compound & method & bulk modulus [GPa] \\
\hline
InP (298 K) & experiment & 76 \\
Mg2Ge (Fm-3m, Voigt average from measured stiffnesses) & experiment & 54.6 \\
Pd80Si20 (amorphous) & experiment & 178.5 \\
V (cubic, from single-crystal elastic constants, 175 K) & experiment & 156.1 \\
Na12Al12Si12O48(H2O)27 (zeolite 4A, compressed in glycerol, K' assumed 4) & experiment & 21.7 \\
FeO (wüstite, isothermal) & experiment & 150 \\
Fe0.95O (cubic, adiabatic, 298 K) & experiment & 153 \\
PbMoO4 (I41/a, scheelite, isothermal, K' fixed at 4, 298 K) & experiment & 64 \\
Fe2SiO4 (isothermal, isotropic average, 700 K) & experiment & 126.1 \\
Sc & experiment & 56.6 \\
CsPbCl3 (Pm-3m, cubic perovskite, adiabatic, from single-crystal constants, 323 K) & experiment & 20.5 \\
W (isothermal) & experiment & 317 \\
Co (hcp, extrapolated to 0 K, 0 K) & experiment & 196 \\
Ca2.79Fe1.54Mg0.09Al0.59Si3O12 (garnet, adiabatic, 298 K) & experiment & 147.3 \\
SiO2 (P3221, α-quartz) & experiment & 38 \\
FeO (Fm-3m, halite, isothermal) & experiment & 142 \\
GaS & experiment & 37 \\
Ni3P (I-4, schreibersite, isothermal, 3rd-order Birch-Murnaghan fit, powder and single-crystal data combined, 298 K) & experiment & 195 \\
PdH (298 K) & experiment & 130 \\
Fe2SiO4 (fayalite) & experiment & 127 \\
CaF2 (fluorite, isothermal, 273.15 K) & experiment & 83.09 \\
CaMgSi2O6 (diopside, isothermal, pressure derivative assumed 4) & experiment & 122 \\
HgI2 (tetragonal, isothermal, Hill average of single-crystal elastic constants, 293 K) & experiment & 14.83 \\
AgInSe2 (I-42d, chalcopyrite) & experiment & 42 \\
Ga2O3 (β) & experiment & 202 \\
Ba & experiment & 10.5 \\
CeAl3 & experiment & 46 \\
Ca3Fe2Si3O12 (Ia-3d, andradite, garnet, adiabatic, 96 mol% andradite, 298 K) & experiment & 157 \\
Fe3O4 (Fd-3m, powder, magnetite, isothermal, K' assumed 4) & experiment & 183 \\
(Mg0.85Fe0.11)2SiH0.16O4 (Fd-3m, hydrous ringwoodite (γ), hydrous, 1.0 wt% H2O, adiabatic, finite strain fit, 298 K) & experiment & 177 \\
LaFe4Sb12 (Im-3, skutterudite, 99% dense, 298 K) & experiment & 89 \\
FeO (wüstite, adiabatic, nonstoichiometric oxide) & experiment & 157 \\